Values from experiment

formula	elastic constant C66 (lab-measured) [GPa]
Zn (hexagonal)	70.8
Co2SiO4 (olivine, 298 K)	64.8
SiO2 (α-quartz, 573 K)	43.1
NaAlSi2O6 (jadeite, 298 K)	94
Zn (P63/mmc, hcp, 295 K)	63.6
Zn (P63/mmc, hcp, from (c11-c12)/2)	67
Mg2SiO4 (α)	81
La1.86Sr0.14CuO4 (297 K)	58.3
Na0.47Ca0.53Al1.53Si2.47O8 (plagioclase, twinned natural crystal, treated as monoclinic)	37
SiO2 (P42/mnm, stishovite (rutile structure), 298 K)	302
HIO3 (α, constant electric field)	15.8
NaBi(MoO4)2 (I41/a, scheelite type)	35.76
Al4SiO8 (mullite, 298 K)	79.89
GaPO4 (alpha-quartz type, 298 K)	22.38
Co (hexagonal, 298 K)	70.6
BaSO4 (barite, 458 K)	25.67
KAl3Si3O10(OH)2 (muscovite, 298 K)	72
NH4H2PO4 (tetragonal, constant electric field (E = 0))	6.08
NaNH4SeO4(H2O)2 (orthorhombic, 293 K)	5.23
CaSO4 (orthorhombic, 298 K)	9.26
LiTaO3 (constant field, 298 K)	92.9
KMg3AlSi3O10(OH)2 (phlogopite, natural crystal, monoclinic treated as hexagonal, 298 K)	73.6
CdSe (hexagonal, 298 K)	14.3
CaMgSi2O6 (diopside, 298 K)	70.5